Measured properties

In the laboratory, Fe75Si10B15 (amorphous, melt-spun wire) shows a Young's modulus of 171 GPa.
According to lab measurements, InP (F-43m, zincblende, from measured elastic constants, along [011], 300 K) has a Young's modulus of 93 GPa.
In the laboratory, Si3N4 (ceramic, bearing-grade ceramic) shows a Young's modulus of 314 GPa.
In the laboratory, MgAl2O4 (ceramic, spinel, 1273 K) shows a Young's modulus of 206 GPa.
According to lab measurements, Mg (cph) has a Young's modulus of 45 GPa.
In the laboratory, W shows a Young's modulus of 400 GPa.
According to lab measurements, Cu (typical textbook value) has a Young's modulus of 120 GPa.
In the laboratory, Sn (tetragonal) shows a Young's modulus of 55 GPa.